Values from experiment

Experiments find that BSr2Ca3Cu4O11 (tetragonal, oxygen content 11+delta) has a unit cell of a = 3.836 Å, c = 17.082 Å.
Experiment gives CdCr2Se4 (monoclinic, defect-NiAs related, high-pressure phase retained at ambient pressure) a unit cell of a = 14.62 Å, b = 6.9 Å, c = 11.45 Å.
Experiment gives HfC (Fm-3m, B1) a unit cell of a = 4.628 Å.
Experiments find that ZnGa2Te4 (defect chalcopyrite, structure assignment uncertain, 298 K) has a unit cell of a = 5.937 Å, c = 11.87 Å.
Experiments find that K7Ta(SO4)6 (R-3) has a unit cell of a = 14.969 Å, c = 9.283 Å.
Experiments find that BaPd2 (Fd-3m, MgCu2 type) has a unit cell of a = 7.937 Å.
Experiment gives K2Mg(SO4)2(H2O)4 (leonite, C2/m setting) a unit cell of a = 11.769 Å, b = 9.539 Å, c = 9.889 Å.
Experiment gives Ni50Mn25Sn25 (Fm-3m, L2_1 Heusler austenite) a unit cell of a = 6.046 Å.
Experiments find that AgAl11O17 (P63/mmc, powder, beta-alumina, 298 K) has a unit cell of a = 5.591 Å, c = 22.529 Å.
Experiments find that La0.7Ca0.15Sr0.15Mn0.925Ga0.075O3 (R-3c, polycrystal, rhombohedral perovskite, 298 K) has a unit cell of a = 5.49 Å.
Experiment gives In6S7 (monoclinic) a unit cell of a = 9.09 Å, b = 3.887 Å, c = 17.705 Å.
Experiments find that Na8(AlSiO4)6(NO3)2 (P-43n, powder, sodalite, formed by in-situ oxidation of nitrite sodalite, 900 K) has a unit cell of a = 9.131 Å.
Experiment gives Yb1.86Ni21B6 (Fm-3m, 298 K) a unit cell of a = 10.641 Å.
Experiment gives Xe (Fm-3m, fcc) a unit cell of a = 6.2 Å.
Experiments find that Bi2BaSrNb2TiO12 (I4/mmm, Aurivillius, tetragonal) has a unit cell of a = 3.922 Å, c = 33.664 Å.
Experiments find that Al65Ti25V10 (P4/mmm, polycrystal, L1_0) has a unit cell of a = 3.916 Å, c = 4.081 Å.